Reported measurements

composition	Knoop hardness (experimental) [kgf/mm²]
MgO (cubic)	1000
TiB2 (P6/mmm, AlB2 type, 100 g load)	2710
CaF2 (fluorite, 100 g load)	163
CaCO3 (R-3c, calcite, 50 g load)	135
B4C	2255
SiO2 (amorphous, 200 g load, machined surface)	461
As2S3 (amorphous, glass)	180
Al2SiO4F2 (topaz, 0.1 kgf load)	1460
Nb0.5Ti0.5 (annealed, aged at 200-400 C)	320
Mo2B5 (120 g load)	2950
Al2O3 (ceramic, 0.05 kgf load, >99% Al2O3)	2030
Si (300 K)	1150
Al2O3 (R-3c, α, HK 0.1, approximate)	2000
MgO (ceramic, 298 K)	500
TiB2 (100 g load)	2575
AlAs (300 K)	481
CdS	121
Mo2C ((2-1-10) face, 100 g load, long diagonal parallel to c, as-grown, 298 K)	1230
HfC1.00 (100 g load)	2276
SiC (approximate value)	3000
LiF (Fm-3m, (100) face, NaCl structure, along [100])	96
Ti ((10-10) face, α, 100 g load, long axis of indenter perpendicular to c, crystal A)	86.4
ThB4 (100 g load)	1365
UO2 (Fm-3m, fluorite, 100 g load)	600
InSb	220
UO2 (293 K)	600
Cu (polycrystal, electrodeposited, fluoborate bath, fibrous, 100 g load)	56
NaNO3 (perpendicular to cleavage face, 200 g load)	19.2
CdTe (cubic)	56
ZnSe	150
Ni (film, electroplated bright nickel test block, 50 gf load)	633.2
ZrN (100 g load, approximate value)	1500